Values from experiment

| formula | work function [eV], measured |
|---|---|
| B (approximate, surface state affects value) | 4.6 |
| Ir ((111) face, fcc) | 5.79 |
| Au | 5.48 |
| Cr (Im-3m, polycrystal, bcc) | 4.68 |
| Ti | 4.45 |
| Ag (film, deposited at 77 K, annealed at 295 K) | 4.48 |
| C (graphite, highly oriented pyrolytic graphite, approximate value) | 4.6 |
| Mo | 4.67 |
| W ((320) face) | 4.29 |
| Te | 4.4 |
| ThB6 (extrapolated to 0 K from linear high-temperature fit) | 2.92 |
| Au | 5.3 |
| Fe (polycrystal, γ, from Richardson plot) | 4.21 |
| Si ((111) face, (7x7) reconstructed, UHV annealed, n- and p-type, 298 K) | 4.6 |
| Y | 3.23 |
| Au (film, annealed film on SnO, 77 K) | 5.43 |
| Gd2O3 (apparent (Richardson) work function) | 3 |
| W ((124) face) | 4.35 |
| Th | 3.42 |
| K (film, bcc, layer deposited on W(100)) | 2.4 |
| Ru (hexagonal close packed) | 4.71 |
| LaB6 (mean value over faces) | 2.7 |
| TbB6 (effective work function, 1300 K) | 3.26 |
| Si ((100) face) | 4.91 |